Values from experiment

As measured, Tm (ferrimagnetic transition) is found to have a Curie temperature of 32 K. As measured, Sr2CrReO6 (double perovskite, approximate) is found to have a Curie temperature of 625 K. CrO2 (P42/mnm, rutile) was studied experimentally, and its Curie temperature equals 386 K. TmCu3Fe4O12 (perovskite, ferrimagnetic, approximate) was studied experimentally, and its Curie temperature equals 240 K.